Measured properties

Researchers measured InAs (for Se, 873 to 1173 K) and found that its activation energy of diffusion is 2.2 eV.
Researchers measured V (bcc, self-diffusion, for V) and found that its activation energy of diffusion is 2.9 eV.
Researchers measured Nb (for C, 1473 to 2273 K) and found that its activation energy of diffusion is 1.6 eV.
Researchers measured VH0.2 (for H, 418 to 523 K) and found that its activation energy of diffusion is 0.047 eV.
When Fe (Fm-3m, fcc, for H) is measured, the activation energy of diffusion is 0.45 eV.
Researchers measured Si (substitutional mechanism, for Sb) and found that its activation energy of diffusion is 4 eV.
When Si (for Si, 1373 to 1573 K) is measured, the activation energy of diffusion is 5.1 eV.
When Fe (Fm-3m, fcc, interstitial diffusion, for N) is measured, the activation energy of diffusion is 1.5 eV.